Experimental results

According to lab measurements, BaTiO3 (at 546 nm, tetragonal, r13, clamped) has a Pockels coefficient of 8 pm/V.
According to lab measurements, BaTiO3 (r13 = r23) has a Pockels coefficient of 8 pm/V.
In the laboratory, LiNbO3 (ferroelectric, 3m, r51 = r42, clamped) shows a Pockels coefficient of 28 pm/V.
In the laboratory, LiNbO3 (point group 3m, r22, clamped) shows a Pockels coefficient of 3.4 pm/V.
According to lab measurements, Ba(NO2)2(H2O) (at 633 nm, r33, unclamped) has a Pockels coefficient of 3.31 pm/V.
In the laboratory, KH2PO4 (r41) shows a Pockels coefficient of 8.77 pm/V.
According to lab measurements, LiTaO3 (at 3390 nm, r13, clamped) has a Pockels coefficient of 4.5 pm/V.
According to lab measurements, Ba2NaNb5O15 (at 633 nm, r33, at zero frequency) has a Pockels coefficient of 48 pm/V.
According to lab measurements, GaAs (longitudinal effect) has a Pockels coefficient of 1.2 pm/V.
In the laboratory, LiNbO3 (r42, clamped, 298 K) shows a Pockels coefficient of 28 pm/V.
In the laboratory, K3Li2Nb5O15 (at 633 nm, r33, unclamped, nominal composition) shows a Pockels coefficient of 78 pm/V.
In the laboratory, LiTaO3 (at 633 nm, r13, high frequency, clamped) shows a Pockels coefficient of 7.5 pm/V.
In the laboratory, LiNbO3 (r13, unclamped, congruent, 298 K) shows a Pockels coefficient of 10.4 pm/V.
In the laboratory, NH4H2PO4 (at 633 nm, r41) shows a Pockels coefficient of 23 pm/V.
In the laboratory, KH2PO4 (at 546.1 nm, r63, clamped, 298 K) shows a Pockels coefficient of -8.5 pm/V.
In the laboratory, CdS (at 1150 nm, r42, unclamped) shows a Pockels coefficient of 2 pm/V.
According to lab measurements, NaClO3 (at 590 nm, r41, unclamped) has a Pockels coefficient of 0.39 pm/V.
According to lab measurements, GaPO4 (at 632.8 nm, alpha-quartz type, r11, clamped, IEEE 176-1987 sign, right-handed crystal, 298 K) has a Pockels coefficient of -0.9 pm/V.
According to lab measurements, (NH4)2Mn2(SO4)3 (at 546 nm, langbeinite, r41, unclamped) has a Pockels coefficient of 0.6 pm/V.
According to lab measurements, NH4H2PO4 (at 632.8 nm, r41, unclamped, 298 K) has a Pockels coefficient of 24.7 pm/V.
In the laboratory, GaAs (at 1000 nm, r41, semi-insulating, clamped and unclamped equal) shows a Pockels coefficient of 1.2 pm/V.
According to lab measurements, NH4H2PO4 (at 633 nm, r41, 298 K) has a Pockels coefficient of 23.41 pm/V.
In the laboratory, LiNbO3 (r33) shows a Pockels coefficient of 30 pm/V.
In the laboratory, Pb(Zn0.3333Nb0.6667)0.88Ti0.12O3 (tetragonal 4mm, r33) shows a Pockels coefficient of 134 pm/V.